ZnO (film, 2p3/2, C 1s at 284.8 eV, for Zn) | measured | core-level binding energy 1021.1 eV
GaAs (3d, for Ga) | measured | core-level binding energy 19 eV
Zn (3p1/2, for Zn) | measured | core-level binding energy 91.31 eV
AlN (film, 1s, N-implanted Al, 1x10^18 ions/cm2, at surface, for N) | measured | core-level binding energy 396.7 eV
Mo (M4 edge (3d3/2), for Mo) | measured | core-level binding energy 231.1 eV
Gd (5p, unsplit, for Gd) | measured | core-level binding energy 21 eV
YBa2Cu3O7 (film, O 1s main line, approximate, oxygen content 7-δ, for O) | measured | core-level binding energy 529 eV
MoS2 (monolayer, 2p3/2, for S) | measured | core-level binding energy 162.8 eV
BiOCl (powder, tetragonal, 2p1/2, for Cl) | measured | core-level binding energy 199.4 eV
Sm (4p1/2, for Sm) | measured | core-level binding energy 265.6 eV
SnO2 (film, 3d5/2, air-formed oxide on Sn film, fitted sub-peak, for Sn) | measured | core-level binding energy 487.3 eV
CdO (3p1/2, for Cd) | measured | core-level binding energy 652 eV
Ta2O5 (amorphous, film, 1s, magnetron sputtered, C 1s at 285.0 eV, for O) | measured | core-level binding energy 530.6 eV
GaN (N 1s, p-type, Ga-N bonds, for N) | measured | core-level binding energy 397.3 eV
CsI (4s, for I) | measured | core-level binding energy 187.5 eV
NaN3 (N 1s, referenced to Pt 4f7/2 = 71.1 eV, for N) | measured | core-level binding energy 398.6 eV